- ZnSe (polycrystal, at 1000 nm, Irtran 4, 293 K): refractive index (experimental) 2.485
- HfO2 (film, sputtered and thermally oxidised): refractive index (experimental) 1.9
- NaCaSr3Y(CO3)6(H2O)3 (P1, at 589 nm, donnayite-(Y), greatest principal value): refractive index (experimental) 1.652
- SiO2 (amorphous, at 10000 nm): refractive index (experimental) 2.69
- BaAl2Si3O10(H2O)4 (P-421m, at 589 nm, edingtonite, tetragonal, natural mineral, Ice River, minor K, Na, least principal value): refractive index (experimental) 1.535
- KTaO3 (at 405 nm, cubic): refractive index (experimental) 2.382
- KAlSi3O8 (at 589 nm, orthoclase, monoclinic, middle principal value): refractive index (experimental) 1.527
- YVO4 (I41/amd, at 808 nm, Nd-doped laser crystal, in the basal plane): refractive index (experimental) 1.9721